According to lab measurements, La2S3 (hexagonal) has a density of 4.91 g/cm³.

According to lab measurements, EuGeS3 (P-1, triclinic, X-ray density) has a density of 4.24 g/cm³.

According to lab measurements, Na6Si2Se7 (monoclinic) has a density of 3.24 g/cm³.

In the laboratory, CoAsS (cobaltite, average for natural mineral samples) shows a density of 6.1 g/cm³.